- CaSrV2O6(OH)2(H2O)3 (at 589 nm, delrioite, least principal value): refractive index (experimental) 1.783
- C (Fd-3m, at 10000 nm, diamond): refractive index (experimental) 2.38
- Be4Si2O7(OH)2 (at 589 nm, bertrandite, greatest principal value): refractive index (experimental) 1.611
- Mg3(PO4)2(H2O)8 (at 589 nm, bobierite, greatest principal value): refractive index (experimental) 1.543
- SrTiO3 (at 589.2 nm): refractive index (experimental) 2.4121
- Ba(ClO3)2(H2O)1 (at 589 nm, greatest principal value): refractive index (experimental) 1.635
- Lu3Al5O12 (at 535 nm, garnet, Ce-doped): refractive index (experimental) 1.84
- BeO (ceramic, at 2.5e+06 nm): refractive index (experimental) 2.583
- K2Ca23Si12O48 (at 589 nm, greatest principal value): refractive index (experimental) 1.703
- BeAl2O4 (at 500 nm, greatest principal value): refractive index (experimental) 1.7544
- FeAl2GeO5(OH)2 (P-1, at 589 nm, carboirite, greatest principal value): refractive index (experimental) 1.74
- NaAl(SO4)2(H2O)12 (at 589 nm, cubic (soda alum)): refractive index (experimental) 1.4388
- Cu(IO3)2 (at 589 nm, α, greatest principal value): refractive index (experimental) 2
- SiO (amorphous, film, at 700 nm, boat evaporated): refractive index (experimental) 2
- Cs2Ca(VO3)4(H2O)5 (at 589 nm, orthorhombic, least principal value): refractive index (experimental) 1.742
- (NH4)2SO4 (at 656 nm, least principal value, 298 K): refractive index (experimental) 1.5182
- BaAl2(CO3)2(OH)4(H2O) (Pnma, at 589 nm, dresserite, least principal value): refractive index (experimental) 1.518
- Al (at 500 nm): refractive index (experimental) 0.67
- Zn4Si2O7(OH)2(H2O) (at 589 nm, hemimorphite, least principal value): refractive index (experimental) 1.612
- AlN (film, at 632.8 nm): refractive index (experimental) 1.967
- NaF (at 5000 nm): refractive index (experimental) 1.3
- CaMgSi2O6 (C2/c, at 589 nm, diopside, natural, near-pure, 0.12% Al2O3, 0.24% Fe2O3, greatest principal value): refractive index (experimental) 1.693
- LiAlPO4F (at 589 nm, amblygonite, greatest principal value): refractive index (experimental) 1.597
- KMgCl3(H2O)6 (at 589 nm, carnallite, single listed index): refractive index (experimental) 1.474